Values from experiment

Cr3S4 (Cr3S4 type) | experimental | unit cell a = 5.97 Å, b = 3.43 Å, c = 11.36 Å
Fe0.911O (Fm-3m, rock-salt) | experimental | unit cell a = 4.28 Å
K2ReBr6 (Fm-3m, powder, K2PtCl6 type) | experimental | unit cell a = 10.39 Å
Bi2Te3 (R-3m, tetradymite type) | experimental | unit cell a = 4.39 Å
Ba(Tm0.5Nb0.5)O3 (perovskite, (NH4)3FeF6 structure) | experimental | unit cell a = 8.41 Å
Cu1.39S (spionkopite) | experimental | unit cell a = 22.96 Å, c = 41.43 Å
TmTe | experimental | unit cell a = 6.36 Å
W2C | experimental | unit cell a = 2.99 Å, c = 4.71 Å
UCoGa (P-62m, Fe2P type, along c) | experimental | unit cell c = 3.93 Å
Pb7Sb8S19 (heteromorphite, monoclinic) | experimental | unit cell c = 21.22 Å
BaSO4 (barite) | experimental | unit cell a = 8.88 Å, b = 5.46 Å, c = 7.16 Å
Bi0.9Y0.1CrO3 (orthorhombic perovskite) | experimental | unit cell a = 5.55 Å, b = 7.72 Å, c = 5.39 Å
LaCrO3 (rhombohedral (hexagonal axes), approximate temperature, at transition from orthorhombic, 550 K) | experimental | unit cell a = 5.51 Å, c = 13.34 Å
PbBiCu6O4(SeO3)4(OH)(H2O) (favreauite, tetragonal) | experimental | unit cell a = 9.86 Å, c = 9.7 Å
Mn13SbSi2O24 (P6/mmm, långbanite) | experimental | unit cell a = 11.56 Å, c = 11.11 Å
Pb7Sb8S19 (heteromorphite) | experimental | unit cell a = 13.63 Å, b = 11.94 Å, c = 21.29 Å
Fe12Sb12O32S2 (versiliaite) | experimental | unit cell a = 8.5 Å, b = 8.33 Å, c = 11.94 Å
Mo2C (hexagonal (L'3)) | experimental | unit cell a = 3 Å, c = 4.72 Å
(OH)2Mg7(Si4O11)2 (anthophyllite) | experimental | unit cell a = 18.52 Å, b = 18.04 Å, c = 5.27 Å
Y4Ni10Ga21 (Ho4Ni10Ga21 type) | experimental | unit cell a = 20.8 Å, b = 15.37 Å, c = 4.09 Å
Cu2GeS3 (F-43m, disordered ZnS type) | experimental | unit cell a = 5.3 Å
Pt3Ge (monoclinic) | experimental | unit cell a = 7.93 Å, b = 7.77 Å, c = 5.52 Å
Mn2Ru0.83Ga (film, L2_1, cubic, out-of-plane parameter, film on MgO (001)) | experimental | unit cell a = 6.04 Å
ZnSe (F-43m, zincblende) | experimental | unit cell a = 5.66 Å